Researchers measured P (black phosphorus, few-layer flake (phosphorene), along armchair) and found that its Young's modulus is 46.5 GPa.

When Ta (Im-3m, bcc, annealed) is measured, the Young's modulus is 186 GPa.

When V (quasi-isotropic, 298 K) is measured, the Young's modulus is 129.11 GPa.

Researchers measured Pt64Ni16P20 (amorphous) and found that its Young's modulus is 96 GPa.

Researchers measured ZnTe and found that its Young's modulus is 61.1 GPa.

When VC is measured, the Young's modulus is 350 GPa.

When Ho (P63/mmc, hcp, 298 K) is measured, the Young's modulus is 64.8 GPa.

When Al2O3 is measured, the Young's modulus is 379 GPa.

When BaTiO3 (ceramic, poled, short-circuit, derived from measured elastic constants, in the basal plane) is measured, the Young's modulus is 117 GPa.

Researchers measured Ce (Fm-3m, fcc) and found that its Young's modulus is 30.6 GPa.

Researchers measured SiC (ceramic, hot-pressed, Al2O3 additive, 298 K) and found that its Young's modulus is 450 GPa.

When BaF2 (Hill average of single-crystal elastic constants, 295 K) is measured, the Young's modulus is 65.6 GPa.